Laboratory data

| composition | linear thermal expansion coefficient [10⁻⁶/K], measured |
|---|---|
| Ti (P63/mmc, hcp, 700 K) | 10.5 |
| ZnTe (300 K) | 8 |